Experimental results

Q: What thermal conductivity has been measured for ZrSiO4 (zircon, natural, 298 K)?
A: 4.56 W/(m K).

Task: give the experimental result for Ag.
Answer: thermal conductivity 418.4 W/(m K)

Task: give the experimental result for Al (294 K).
Answer: thermal conductivity 225 W/(m K)

Q: What thermal conductivity has been measured for Zn (hexagonal, 298 K)?
A: 116 W/(m K).

Task: give the experimental result for Pb0.999In0.001Te (polycrystal, n-type, SPS bulk, 300 K).
Answer: thermal conductivity 2.2 W/(m K)

Task: give the experimental result for Ni (film, electrodeposited).
Answer: thermal conductivity 58.608 W/(m K)

Q: What thermal conductivity has been measured for CaO (773 K)?
A: 8 W/(m K).

Q: What thermal conductivity has been measured for Mo0.969Nb0.031 (3 wt% Nb, 1773 K)?
A: 105 W/(m K).

Q: What thermal conductivity has been measured for PbSe (cubic)?
A: 1.6 W/(m K).

Task: give the experimental result for TiC0.88 (295 K).
Answer: thermal conductivity 18 W/(m K)

Task: give the experimental result for MoS2 (monolayer, in the basal plane).
Answer: thermal conductivity 35 W/(m K)

Q: What thermal conductivity has been measured for MgO (periclase, 773 K)?
A: 20.5 W/(m K).

Task: give the experimental result for FeSi2 (Co-doped, n-type, 800 K).
Answer: thermal conductivity 4 W/(m K)

Task: give the experimental result for Ag (fcc, 600 K).
Answer: thermal conductivity 411 W/(m K)

Q: What thermal conductivity has been measured for V (Im-3m, bcc, 773 K)?
A: 36.8 W/(m K).

Q: What thermal conductivity has been measured for Pt (300 K)?
A: 71.7 W/(m K).